Reported measurements

Experiment gives NaAl11O17 (β-alumina, approximate value, for Na) an activation energy of ionic conduction of 17 kJ/mol.

Experiments find that K0.84Na0.16AlSi3O8 (powder, adularia, cold-pressed powder, 10 kHz, ionic mechanism favoured but not proven, 673 to 1173 K) has an activation energy of ionic conduction of 83 kJ/mol.